Experiments find that Ag (fcc, commercially pure, 99.9+%) has a shear modulus of 26.6 GPa.

Experiments find that Mo (quasi-isotropic, 298 K) has a shear modulus of 124.4 GPa.

Experiment gives Be (P63/mmc, α, hcp, approximate) a shear modulus of 135.33 GPa.

Experiments find that Mo (Im-3m, bcc) has a shear modulus of 116 GPa.

Experiment gives Cu (polycrystal, wire, after plastic stretching by about 10%) a shear modulus of 41.8 GPa.

Experiments find that Mg1.8Fe0.2SiO4 (olivine, isotropic average, 300 K) has a shear modulus of 78.1 GPa.

Experiments find that BeO (ceramic, α, 99.5% pure, density 2.90 g/cm3) has a shear modulus of 138 GPa.

Experiment gives Pu (293 K) a shear modulus of 41.8 GPa.